CsHgYSe3 is characterized by a band gap of about 2.54 eV. Hg4Na is a metal (E_g = 0 eV).